compound, source, refractive index
"TiO2 (P42/mnm, rutile, average)", lab-measured, 2.72
"Hg2(OH)2(NO3)2(H2O) (at 589 nm, middle principal value)", lab-measured, 1.72